Measured properties

Q: What Poisson's ratio has been measured for Nd (α, dhcp)?
A: 0.281.

Q: What Poisson's ratio has been measured for Ge (Fd-3m, diamond, from stiffness constants, along [100])?
A: 0.28.

Q: What Poisson's ratio has been measured for Au?
A: 0.42.

Task: give the experimental result for TiB2 (ceramic, hot pressed, 98.5% TiB2, zero void fraction).
Answer: Poisson's ratio 0.141

Task: give the experimental result for Ag (298 K).
Answer: Poisson's ratio 0.39

Q: What Poisson's ratio has been measured for Y1.82Th0.09O2.91 (ceramic, single-phase Y2O3 + 9 mol% ThO2, under 1% porosity, 298 K)?
A: 0.295.

Q: What Poisson's ratio has been measured for Mg (isotropic)?
A: 0.29.

Task: give the experimental result for Al2O3 (ceramic, mean over range, 300 to 1260 K).
Answer: Poisson's ratio 0.26

Task: give the experimental result for Zr0.85Y0.15O1.925 (fluorite, 298 K).
Answer: Poisson's ratio 0.31

Task: give the experimental result for Pb (polycrystal, cast, 291 K).
Answer: Poisson's ratio 0.446

Task: give the experimental result for U (polycrystal, as cast, 298 K).
Answer: Poisson's ratio 0.23

Q: What Poisson's ratio has been measured for Hg2Cl2 (tetragonal, Hill average of single-crystal constants, 298 K)?
A: 0.352.

Task: give the experimental result for Si (film, polysilicon, polycrystalline film).
Answer: Poisson's ratio 0.22

Task: give the experimental result for SiO2 (amorphous, substrate).
Answer: Poisson's ratio 0.17

Q: What Poisson's ratio has been measured for Fe2SiO4 (isotropic, derived from measured elastic moduli, 700 K)?
A: 0.338.

Q: What Poisson's ratio has been measured for SiO2 (amorphous, silica glass, 293 K)?
A: 0.165.

Q: What Poisson's ratio has been measured for Al6Si2O13 (ceramic, mullite, ceramic body)?
A: 0.3.

Task: give the experimental result for Pb (298 K).
Answer: Poisson's ratio 0.4

Q: What Poisson's ratio has been measured for SiO2 (amorphous, Type IV, dry synthetic)?
A: 0.17.

Q: What Poisson's ratio has been measured for Al2O3 (alumina)?
A: 0.23.

Q: What Poisson's ratio has been measured for HfC (298 K)?
A: 0.18.

Task: give the experimental result for GaP (equals C12/(C11+C12), along [100]).
Answer: Poisson's ratio 0.307

Task: give the experimental result for Pt (Fm-3m, polycrystal, fcc, derived from measured elastic moduli).
Answer: Poisson's ratio 0.39

Q: What Poisson's ratio has been measured for Au (polycrystal, pure, annealed)?
A: 0.42.